Reported measurements

[experimental] FeSe2 (Pa-3, pyrite, synthesised at 65 kbar, up to 0.05 Se deficiency per formula unit): unit cell = a = 5.786 Å
[experimental] Ba10(PO4)6CO3 (hexagonal A-type carbonate apatite): unit cell = a = 10.2 Å, c = 7.65 Å
[experimental] ThAs2 (P4/nmm, Fe2As type): unit cell = a = 4.09 Å, c = 8.57 Å
[experimental] YbNi2B2C (I4/mmm, 298 K): unit cell = a = 3.474 Å